Table 4. Bandgap of some solids
Material	Eg (eV)
Re3B	0
scandium diboride	0